Reported measurements

| compound | monoclinic angle β [°], measured |
|---|---|
| Ca2.7Sr0.3Co4O9 (powder, misfit-layered cobaltite, oxygen content 9+delta) | 98.137 |
| FeWO4 (wolframite) | 90.17 |
| WO3 (ε (monoclinic, P1c1), 230 K) | 91.7 |
| Ti3O5 (β (monoclinic), 298 K) | 91.32 |
| PaF4 | 126.21 |
| Rb4U5O16Cl2 (monoclinic) | 134.22 |
| Li4Zr(S2O7)4 | 107.84 |
| ZrTe5 (monoclinic polytype, stoichiometry of polytype not verified) | 96.7 |
| CaLa0.25Y0.75MnTiO6 (distorted perovskite, pseudocell referred to perovskite subcell, a = c; sample contains some Y2O3, 298 K) | 90.9 |
| CaB6O9(OH)2(H2O)3 (nobleite) | 111.75 |
| MgMnSi2O6 (kanoite) | 108.56 |
| Cs2(UO2)2(V2O8) | 106.1 |